{"formula": "TlInP2O7 (NaFeP2O7 (I) type)", "source": "measured", "monoclinic angle β [°]": 105.57}